Laboratory data

Ce2Te5 (Nd2Te5 type) was studied experimentally, and its unit cell equals b = 44.5 Å.
As measured, LiNi0.6Co0.1Mn0.3O2 (R-3m, powder, α-NaFeO2 type, single-crystal particles, 3.65% Ni on Li sites) is found to have a unit cell of a = 2.88 Å, c = 14.27 Å.
GdFe10.5W1.5 (I4/mmm, ThMn12 type) was studied experimentally, and its unit cell equals a = 8.56 Å, c = 4.78 Å.
AsI3 (R-3, BiI3 type) was studied experimentally, and its unit cell equals c = 21.44 Å.
As measured, KNiF3 (perovskite-type) is found to have a unit cell of a = 4.01 Å.
ThS2 was studied experimentally, and its unit cell equals a = 4.28 Å, b = 7.28 Å, c = 8.62 Å.
CuIn5S4Se4 (film, sphalerite cell, spray-pyrolysed) was studied experimentally, and its unit cell equals a = 5.7 Å.
YRh4B4 (I4/mmm, body-centred tetragonal, high-pressure synthesised) was studied experimentally, and its unit cell equals a = 7.43 Å, c = 14.93 Å.
As measured, CsMgCl3 (hexagonal) is found to have a unit cell of a = 7.27 Å, c = 6.19 Å.
Cs4Si2Se8 (monoclinic) was studied experimentally, and its unit cell equals a = 15.15 Å, b = 7.6 Å, c = 10.06 Å.
As measured, YSi (BCr type) is found to have a unit cell of a = 4.27 Å, b = 10.55 Å, c = 3.84 Å.
Cu4GeS4 was studied experimentally, and its unit cell equals a = 9.79 Å, b = 13.21 Å, c = 9.94 Å.
As measured, Fe3Se4 (Cr3S4 type, body-centred I2/m cell) is found to have a unit cell of a = 6.17 Å, b = 3.54 Å, c = 11.17 Å.
Pt2Si (P-62m, β, Fe2P type) was studied experimentally, and its unit cell equals a = 6.44 Å, c = 3.57 Å.
As measured, HBO2 (P-43n, metaborite) is found to have a unit cell of a = 8.88 Å.
As (orthorhombic, black phosphorus type) was studied experimentally, and its unit cell equals b = 11 Å.
As measured, KAlP2O7 (monoclinic) is found to have a unit cell of c = 8.03 Å.
Mn1.2Co1.8O4 (Fd-3m, spinel) was studied experimentally, and its unit cell equals a = 8.32 Å.
Sn (I41/amd, white tin, 298 K) was studied experimentally, and its unit cell equals a = 5.82 Å, c = 3.17 Å.
As measured, Nd5Co19B6 (P6/mmm, 298 K) is found to have a unit cell of c = 16.72 Å.
CdPd3O4 (Pm-3n, powder, NaxPt3O4 type) was studied experimentally, and its unit cell equals a = 5.74 Å.
Mn2Y(AsO4)(OH)4 (retzian) was studied experimentally, and its unit cell equals a = 5.67 Å, b = 12.03 Å, c = 4.86 Å.
Sr(Ga0.5Os0.5)O3 ((NH4)3FeF6 type) was studied experimentally, and its unit cell equals a = 7.82 Å.
As measured, Sr2YbSbO6 (tetragonal) is found to have a unit cell of a = 8.19 Å, c = 8.18 Å.